By experiment, one obtains for La0.3Sr0.7CoO3 (oxygen content 3-delta, 640 to 1020 K) a linear thermal expansion coefficient of 28.8 10⁻⁶/K.